composition, source, electron mass [m_e]
"GaAs (5e+17 carriers per cm³, n-type)", measured, 0.078
InP, measured, 0.073
"PbTe (3e+17 carriers per cm³, n-type, apparent Faraday mass assuming spherical energy surfaces, 300 K)", measured, 0.086
PbTe (density-of-states), measured, 0.21
"InSb (1.2e+18 carriers per cm³, n-type, heavily doped, at Fermi level)", measured, 0.032
Sn (α), measured, 0.02
"Hg0.8025Cd0.1975Te (2.3e+15 carriers per cm³, at Fermi level, degenerate n-type, 4.2 K)", measured, 0.007
"Bi0.83Sb0.17 (6.4e+14 carriers per cm³, cyclotron mass at Fermi level, L-point ellipsoid axis, along C3)", measured, 0.055
CuInSe2 (n-type), measured, 0.09
TlS, measured, 0.07
"CdS (P63mc, wurtzite, along c)", measured, 0.2
GaAs (300 K), measured, 0.063
"ZnTe (F-43m, zincblende, density-of-states, 300 K)", measured, 0.13
"AlAs (F-43m, (100) minimum, transverse)", measured, 0.19
"ZnO (wurtzite, density-of-states)", measured, 0.27
ZnSe, measured, 0.13